Measured properties

Cs5In(P2Se6)2 (tetragonal) by measurement -> unit cell a = 13.886 Å, c = 7.597 Å
La0.9Sr0.1In0.8Mg0.2O2.85 (powder, orthorhombic GdFeO3 type) by measurement -> unit cell a = 5.719 Å, b = 8.206 Å, c = 5.923 Å
Co4Ge13Y3 (Pm-3n, Pr3Rh4Sn13 type) by measurement -> unit cell a = 8.769 Å
CaGaF5 (α, CaCrF5 type) by measurement -> unit cell a = 8.88 Å, b = 6.42 Å, c = 7.47 Å
MnNiSb (F-43m, MgAgAs type) by measurement -> unit cell a = 5.915 Å
Ta2B (I4/mcm, CuAl2 type (C16)) by measurement -> unit cell a = 5.78 Å, c = 4.86 Å
InAs (F-43m, zincblende) by measurement -> unit cell a = 6.059 Å
K7.2Ho3.6(SO4)9 (powder, monoclinic, unique axis c) by measurement -> unit cell a = 13.319 Å, b = 18.117 Å, c = 13.294 Å
Ag3Pb6Sb11S24 (ramdohrite, monoclinic) by measurement -> unit cell a = 8.735 Å, b = 13.054 Å, c = 19.312 Å
Ni2P (P-62m, Fe2P type, annealed at 700 °C, in Ni-P-Sn multiphase sample) by measurement -> unit cell c = 3.386 Å
HoGaO3 (orthorhombic perovskite-like) by measurement -> unit cell a = 5.251 Å, b = 5.531 Å, c = 7.536 Å
CsCaF3 (Pm-3m, perovskite) by measurement -> unit cell a = 4.52 Å